Reported measurements

MnBi (P63/mmc, NiAs type, low-temperature phase, uniaxial perpendicular anisotropy Ku, 293 K) by measurement -> magnetic anisotropy constant 1 MJ/m³